Laboratory data

NaBr (from single-crystal elastic constants, 80 K) was studied experimentally, and its bulk modulus equals 22.1 GPa.
Zr2SC (MAX phase) was studied experimentally, and its bulk modulus equals 186 GPa.
LiF (Rydberg-Vinet fit, updated ruby pressure scale, 300 K) was studied experimentally, and its bulk modulus equals 62.3 GPa.
Mg (P63/mmc, polycrystal) was studied experimentally, and its bulk modulus equals 35.6 GPa.
As measured, Mg1.22Fe0.78SiO4 (Fd-3m, ringwoodite, adiabatic, hydrous with 0.40 wt% H2O, K' fixed at 4) is found to have a bulk modulus of 186 GPa.
As measured, H2O (ice, isothermal) is found to have a bulk modulus of 8.6 GPa.
As measured, CaF2 (Pnma, PbCl2 type) is found to have a bulk modulus of 74.5 GPa.
As measured, KAl3Si3O10(OH)2 (powder, muscovite, K0' = 4) is found to have a bulk modulus of 62.5 GPa.
As measured, KI (Fm-3m, rocksalt, 293 K) is found to have a bulk modulus of 11.7 GPa.
CsF (Fm-3m, NaCl structure, 298 K) was studied experimentally, and its bulk modulus equals 23.89 GPa.
As measured, KCl (powder, B2, isothermal, high-pressure phase, extrapolated to zero pressure, derivative assumed 4) is found to have a bulk modulus of 28.7 GPa.
CaMgSi2O6 (diopside, Reuss average from single-crystal elastic constants) was studied experimentally, and its bulk modulus equals 105 GPa.
SiO2 (amorphous) was studied experimentally, and its bulk modulus equals 36 GPa.
CaMgSi2O6 (diopside, isothermal, 298 K) was studied experimentally, and its bulk modulus equals 114.4 GPa.
As measured, RuO2 is found to have a bulk modulus of 270 GPa.
NaCl (Fm-3m, rocksalt, isothermal, from compiled compressibilities, 298 K) was studied experimentally, and its bulk modulus equals 24 GPa.
As measured, BeO (P63mc, wurtzite, adiabatic, Hill average from single-crystal constants, 298 K) is found to have a bulk modulus of 249.5 GPa.
ZnTe (F-43m, cubic ZnS type, mean cation polyhedral modulus, equals crystal's by symmetry) was studied experimentally, and its bulk modulus equals 51 GPa.
CaMgSiO4 (Pnma, olivine, isothermal, K' fixed at 4, natural sample with minor Fe, 300 K) was studied experimentally, and its bulk modulus equals 113 GPa.
Na0.62WO3 (perovskite, isothermal, linear P-V fit) was studied experimentally, and its bulk modulus equals 119 GPa.
IrSb3 (Im-3, skutterudite) was studied experimentally, and its bulk modulus equals 105 GPa.
As measured, Al (representative value) is found to have a bulk modulus of 75.8 GPa.
As measured, PbTe (Fm-3m, NaCl-type, isothermal, K' fixed at 4, 296 K) is found to have a bulk modulus of 45.6 GPa.
SiO2 (quartz, approximate value) was studied experimentally, and its bulk modulus equals 35 GPa.
As measured, Ne (solid, temperature above 0 K) is found to have a bulk modulus of 1.1 GPa.
As measured, Al (approximate, rounded average value) is found to have a bulk modulus of 75 GPa.
As measured, Ce0.47Th0.53 is found to have a bulk modulus of 28 GPa.
Mg was studied experimentally, and its bulk modulus equals 33 GPa.
Ag (fcc, 298 K) was studied experimentally, and its bulk modulus equals 101.2 GPa.
LiF was studied experimentally, and its bulk modulus equals 62.3 GPa.
As measured, AgBr (300 K) is found to have a bulk modulus of 37.7 GPa.
AlSb (F-43m, zincblende) was studied experimentally, and its bulk modulus equals 55.1 GPa.